Laboratory data

GaSb (F-43m, zincblende, 300 K) was studied experimentally, and its band gap equals 0.7 eV.
As measured, NaCl (Fm-3m, NaCl structure) is found to have a band gap of 8.6 eV.
CaF2 was studied experimentally, and its band gap equals 12.6 eV.
As measured, ZnO (P63mc, wurtzite, direct, at low temperature) is found to have a band gap of 3.44 eV.
ZnS (direct, bulk) was studied experimentally, and its band gap equals 3.65 eV.
BeO (P63mc, wurtzite) was studied experimentally, and its band gap equals 10.59 eV.
As measured, GaAs (direct, 300 K) is found to have a band gap of 1.38 eV.
CrSi2 (hexagonal C40, indirect) was studied experimentally, and its band gap equals 0.35 eV.
BaGa2GeS6 (trigonal) was studied experimentally, and its band gap equals 3.26 eV.
As measured, Ga2O3 (C2/m, β, approximate) is found to have a band gap of 4.7 eV.
ZnGeN2 (approximate value) was studied experimentally, and its band gap equals 3.3 eV.
CsCdTbSe3 ((010) face) was studied experimentally, and its band gap equals 2.67 eV.
TmSe0.60Te0.40 (4f13 to 4f12 5d gap, approximate) was studied experimentally, and its band gap equals 0.04 eV.
SiC (3C, indirect) was studied experimentally, and its band gap equals 2.42 eV.
As measured, Al2Se3 (defect wurtzite, 300 K) is found to have a band gap of 3.1 eV.
As measured, C (Fd-3m, diamond, approximate value, undoped) is found to have a band gap of 5.5 eV.